Values from experiment

composition, source, density [g/cm³]
EuTe, measured, 6.48
"GeFe2O4 (Fd-3m, brunogeierite, calculated from X-ray cell)", measured, 5.51
"TiB2 (P6/mmm, AlB2 type (C32), 288 K)", measured, 4.4
"Np (γ, 873 K)", measured, 18.12
"Sb (R-3m, calculated from lattice constants)", measured, 6.688
"Mg3Si4O10(OH)2 (talc, approximate specific gravity)", measured, 2.7
Li2GeO3, measured, 3.49
"GaSbO4 (powder, tetragonal, from lattice parameters)", measured, 6.57
EuBr3, measured, 5.4
LaF3 (208 K), measured, 5.962
"CuS (hexagonal, 298 K)", measured, 4.76
"Ca2BaSi3O9 (P-1, walstromite, natural)", measured, 3.67
Ba8Ge43 (X-ray density from lattice parameters), measured, 5.8
"UO2 (Fm-3m, fluorite, 299 K)", measured, 10.969
"ZnO (P63mc, zincite, specific gravity of mineral)", measured, 5.68
"CdLa2Se4 (I-43d, Th3P4 type, calculated from lattice parameter)", measured, 6.58
Mn, measured, 7.5
"Pb2.70Sb1.29S4Te1.62 (triclinic, calculated from X-ray cell)", measured, 6.6966
"TeO2 (tellurite, orthorhombic)", measured, 5.7514
"CdLa2S4 (I-43d, Th3P4 type, experimental)", measured, 5.12
Pu2C3, measured, 12.7
"NaHSO4(H2O) (Cc, matteuccite, from X-ray cell)", measured, 2.108
"VS (hexagonal, theoretical density)", measured, 4.89
C (graphite), measured, 2.15
NiOOH (β), measured, 4.6
"SiO2 (Pm-3n, melanophlogite, 298 K)", measured, 1.9065
(NH4)2SnCl6 (292 K), measured, 2.4
"Co9S8 (Fm-3m, cobalt pentlandite, from X-ray cell, natural mineral)", measured, 5.22
Pr2Pb(SiS4)2 (calculated from X-ray cell), measured, 4.299
"InSb (cubic, 300 K)", measured, 5.775
"FeO(OH) (Cmcm, lepidocrocite, natural mineral)", measured, 3.854
"H2 (solid, solid at melting point)", measured, 0.0871